In the laboratory, Mn (ideal, residual resistivity subtracted, 160 K) shows a resistivity of 127 μΩ cm.

According to lab measurements, Th (Fm-3m, fcc, 298 K) has a resistivity of 13 μΩ cm.